Li2In2SiS6 is known to have a band gap of about 3.61 eV. What is the band gap of Nb21S8? It has none, as it is a metal. Thulium sesquisulfide (Tm2S3) is a semiconductor. Its band gap is 2.43 eV. NaInSnS4 has a 2.4 eV band gap. Going from NbS3 (P21/m) to diarsenic trisulfide (As2S3), the band gap rises from 0.38 eV to 2.5 eV.